KNbO3 (at 1064.2 nm, d31) by measurement -> second-harmonic coefficient -11.9 pm/V
BaMgF4 (at 1064 nm, d24) by measurement -> second-harmonic coefficient 0.025 pm/V
NH4H2PO4 (at 694.3 nm, d36) by measurement -> second-harmonic coefficient 0.485 pm/V
Ba2NaNb5O15 (mm2, d33, fundamental 1064 nm where available) by measurement -> second-harmonic coefficient -18.2 pm/V
Ag3AsS3 (proustite, d15) by measurement -> second-harmonic coefficient 15.3 pm/V
NH4H2AsO4 (d36) by measurement -> second-harmonic coefficient 0.43 pm/V
ZnS (P63mc, at 852 nm, α, d15) by measurement -> second-harmonic coefficient 8 pm/V
Gd2(MoO4)3 (at 1060 nm, orthorhombic, d31) by measurement -> second-harmonic coefficient -2.3 pm/V
Ba2NaNb5O15 (at 1064 nm, d15) by measurement -> second-harmonic coefficient -13 pm/V
KH2PO4 (at 694.3 nm, orthorhombic, d32, phase below -150 C, relative to tetragonal KDP d36) by measurement -> second-harmonic coefficient 0.34 pm/V
KNbO3 (at 1064 nm, d33, IRE sign convention, sign disputed) by measurement -> second-harmonic coefficient -19.6 pm/V
KH2PO4 by measurement -> second-harmonic coefficient 0.37 pm/V
KH2PO4 (at 632.8 nm, d36, convention d = chi(2), not chi(2)/2) by measurement -> second-harmonic coefficient 0.95 pm/V
KNbO3 (at 1064 nm, d33, absolute measurement) by measurement -> second-harmonic coefficient 19.6 pm/V
LiNbO3 (d33, approximate value) by measurement -> second-harmonic coefficient 30 pm/V
KNbO3 (at 1064 nm, d31, mm2 phase) by measurement -> second-harmonic coefficient -12.88 pm/V
HIO3 (at 1064 nm, α, d14, relative to d11 of quartz) by measurement -> second-harmonic coefficient 6 pm/V
Bi2ZnB2O7 (d31) by measurement -> second-harmonic coefficient 0.91 pm/V
AgGaSe2 (I-42d, chalcopyrite, d36) by measurement -> second-harmonic coefficient 33 pm/V
BaB2O4 (d22) by measurement -> second-harmonic coefficient 2.3 pm/V
RbTiOAsO4 (mm2, d31, fundamental 1064 nm where available) by measurement -> second-harmonic coefficient 2.2 pm/V
BaB2O4 (at 1064 nm, β, d31) by measurement -> second-harmonic coefficient 0.08 pm/V
LiNbO3 (d22, congruent) by measurement -> second-harmonic coefficient 2.1 pm/V
TeO2 (P41212, at 659 nm, α, d14, near resonance with band gap) by measurement -> second-harmonic coefficient 4.32 pm/V
RbH2PO4 (at 694.3 nm, d36) by measurement -> second-harmonic coefficient 0.41 pm/V
LiGaO2 (at 1064 nm, d33, relative to quartz d11) by measurement -> second-harmonic coefficient -0.59 pm/V
BiB3O6 (d22) by measurement -> second-harmonic coefficient 2.53 pm/V
RbTiOPO4 (at 1064 nm, KTP type, d31) by measurement -> second-harmonic coefficient 3.3 pm/V
BaB2O4 (at 1064 nm, β, d15, absolute value) by measurement -> second-harmonic coefficient 0.03 pm/V
Li2SO4(H2O) (at 1064.2 nm, d34) by measurement -> second-harmonic coefficient 0.29 pm/V
Se (at 10600 nm, trigonal, class 32, d11) by measurement -> second-harmonic coefficient 97 pm/V
Ba2NaNb5O15 (at 1060 nm, d33) by measurement -> second-harmonic coefficient 15 pm/V